Measured properties

Measurements on Ti0.9064Cr0.0936 (Im-3m, bcc, 300 K) yield an elastic constant C44 of 42.7 GPa.
By experiment, one obtains for Sn (semiconducting form) an elastic constant C44 of 36.2 GPa.
Measurements on Ti (hcp) yield an elastic constant C44 of 46.7 GPa.
By experiment, one obtains for CaCO3 (R-3c, calcite, 498 K) an elastic constant C44 of 29.84 GPa.
By experiment, one obtains for TlCl an elastic constant C44 of 7.6 GPa.
By experiment, one obtains for Cd (hexagonal, 298 K) an elastic constant C44 of 19.8 GPa.
Measurements on Si (diamond structure, 298 K) yield an elastic constant C44 of 79.62 GPa.
Measurements on Mg (P63/mmc, hcp, 240 K) yield an elastic constant C44 of 16.97 GPa.
Measurements on MgO (periclase, 298 K) yield an elastic constant C44 of 154.61 GPa.
Measurements on Zr (hexagonal, 298 K) yield an elastic constant C44 of 33.4 GPa.
By experiment, one obtains for KCl (Fm-3m, NaCl structure, at very low temperature) an elastic constant C44 of 6.6 GPa.
Measurements on UO2 (uraninite, 298 K) yield an elastic constant C44 of 59.7 GPa.